Gap
- As2Se3: 2.1 eV
- Ga2.5As1.5Se1.5: 1.6 eV
- Pb9As4S15: 1.6 eV
- LaOs4As12: 0 eV